{"formula": "Tm2O3 (Ia-3, polycrystal, Mn2O3 type, 96% dense, 293 K)", "source": "experimental", "Grüneisen parameter": 1}
{"formula": "KCl (Fm-3m, NaCl structure, high-temperature limit)", "source": "experimental", "Grüneisen parameter": 1.4}
{"formula": "CaF2 (Fm-3m, fluorite, thermodynamic, from thermal expansion, compressibility and specific heat)", "source": "experimental", "Grüneisen parameter": 1.7}
{"formula": "RbBr (Fm-3m, NaCl structure, thermodynamic, low temperature)", "source": "experimental", "Grüneisen parameter": -0.03}
{"formula": "V (bcc)", "source": "experimental", "Grüneisen parameter": 1.4}
{"formula": "TlCl", "source": "experimental", "Grüneisen parameter": 2.5}
{"formula": "Ar (solid, 84 K)", "source": "experimental", "Grüneisen parameter": 2.7}
{"formula": "Mg0.8Fe1.2SiO4 (Fd-3m, spinel, thermal gamma from thermochemical data)", "source": "experimental", "Grüneisen parameter": 1.2}
{"formula": "Rh", "source": "experimental", "Grüneisen parameter": 2.2}
{"formula": "MgAl2O4 (Fd-3m, spinel)", "source": "experimental", "Grüneisen parameter": 1.4}
{"formula": "Sn (tetragonal, 293 K)", "source": "experimental", "Grüneisen parameter": 2.2}
{"formula": "SrF2 (Fm-3m, fluorite, low-temperature limit)", "source": "experimental", "Grüneisen parameter": 0.7}
{"formula": "MgO", "source": "experimental", "Grüneisen parameter": 1.6}
{"formula": "SrTiO3 (cubic perovskite, 293 K)", "source": "experimental", "Grüneisen parameter": 1.7}
{"formula": "Fe2SiO4 (γ (spinel), mean over range, from heat capacity, expansion, volume and bulk modulus, 350 to 700 K)", "source": "experimental", "Grüneisen parameter": 1.3}
{"formula": "KBr (high-temperature harmonic limit, corrected to fixed volume)", "source": "experimental", "Grüneisen parameter": 1.5}
{"formula": "Ca3Al2(SiO4)3 (grossular, at normal volume (V/V0 = 1))", "source": "experimental", "Grüneisen parameter": 1}
{"formula": "Zr (P63/mmc, hcp, 293 K)", "source": "experimental", "Grüneisen parameter": 0.9}
{"formula": "HgTe (limit T to 0 K, from thermal data)", "source": "experimental", "Grüneisen parameter": -1.2}
{"formula": "Nb0.55Rh0.45 (amorphous)", "source": "experimental", "Grüneisen parameter": 1.6}
{"formula": "Mg2SiO4 (700 K)", "source": "experimental", "Grüneisen parameter": 1.2}
{"formula": "SiO2 (amorphous, vitreous, from measured expansivity and heat capacity, 90 K)", "source": "experimental", "Grüneisen parameter": -0.14}
{"formula": "Fe2SiO4 (α (olivine), mean over range, from heat capacity, expansion, volume and bulk modulus, 350 to 700 K)", "source": "experimental", "Grüneisen parameter": 1.1}
{"formula": "NaCl (derived from expansion, compressibility and heat capacity)", "source": "experimental", "Grüneisen parameter": 1.6}